composition & method & isomer shift [mm/s] \\
\hline
FeOOH (lepidocrocite, vs α-Fe, for Fe, 298 K) & experiment & 0.38 \\
(NH4)2TeCl6 (against 125I/Cu, for Te, 80 K) & experiment & 1.95 \\
FeS2 (Pa-3, pyrite, relative to α-Fe, natural mineral, for Fe) & experiment & 0.314 \\
Fe0.28TaS2 (relative to Fe metal, for Fe, 300 K) & experiment & 0.84 \\
KFe(SO4)2 (powder, yavapaiite, relative to alpha-Fe; natural mineral, for Fe, 193 K) & experiment & 0.52 \\
Sb2O5 (relative to InSb, for Sb, 4.2 K) & experiment & 9.9 \\
Mg0.9Fe0.1Al3BSiO9 (grandidierite, relative to Fe; fivefold Fe2+, for Fe, 298 K) & experiment & 1.11 \\
SbF3 (polycrystal, relative to InSb at 20 K, for Sb, 20 K) & experiment & -6.25 \\
SnO(H2O)0.4 (against SnO2, for Sn, 77 K) & experiment & 2.85 \\
Fe2O3 (α (haematite), centre shift vs Fe, octahedral Fe3+, for Fe, 298 K) & experiment & 0.38 \\
V2Te2O9 (against Cu(I) source at 80 K, for Te, 80 K) & experiment & 0.66 \\
FeC0.0683 (Fm-3m, austenite, vs alpha-Fe at room temperature; Fe with no near C neighbours (ordered-model fit), for Fe) & experiment & -0.1 \\
SnS (relative to SnO2, for Sn, 295 K) & experiment & 3.31 \\
FeN0.096 (austenite (fcc), vs α-Fe at RT; Fe with 1 N neighbour; random-structure fit, for Fe) & experiment & 0.05 \\
Fe2O3 (γ (spinel), A site, relative to iron metal, for Fe, 298 K) & experiment & 0.27 \\
Li5NpO6 (P3112, Li5ReO6 type, relative to NpO2, for Np, 4.2 K) & experiment & -68.4 \\